Reported measurements

Experiments find that CaSiO3 (wollastonite-I, 298 K) has a standard entropy of 81.81 J/(mol K).